{"formula": "KH2PO4 (at 213.9 nm, along c, 297.85 K)", "source": "measured", "refractive index": 1.5461}
{"formula": "KGd(WO4)2 (Yb-doped, greatest principal value)", "source": "measured", "refractive index": 2.037}
{"formula": "CaCO3 (Pnma, at 643 nm, aragonite, middle principal value, 291 K)", "source": "measured", "refractive index": 1.678}
{"formula": "Na2CaPO4F (at 589 nm, nacaphite, greatest principal value)", "source": "measured", "refractive index": 1.52}
{"formula": "ZrO2 (film, typical average for coatings)", "source": "measured", "refractive index": 2}
{"formula": "K2Cu3O(SO4)3 (at 589 nm, greatest principal value)", "source": "measured", "refractive index": 1.633}
{"formula": "CsI (transparent range, rounded)", "source": "measured", "refractive index": 1.7}
{"formula": "ZnSe (at 5000 nm, Irtran 4 material)", "source": "measured", "refractive index": 2.43}
{"formula": "BaSO4 (Pnma, at 589 nm, baryte, least principal value, 373 K)", "source": "measured", "refractive index": 1.6348}
{"formula": "Ge22As20Se58 (amorphous, at 10000 nm)", "source": "measured", "refractive index": 2.4949}
{"formula": "C (Fd-3m, at 589 nm, diamond, bort variety)", "source": "measured", "refractive index": 2.4}
{"formula": "NH4HF2 (Pmna, at 589 nm, least principal value, 293 K)", "source": "measured", "refractive index": 1.385}